The band gap is 2.95 eV for Pb3Nb4O13 and 2.7 eV for NbCl5.